Laboratory data

- FeSi2 (Cmce, film, β, epitaxial film, optical absorption): smallest direct gap (experimental) 0.87 eV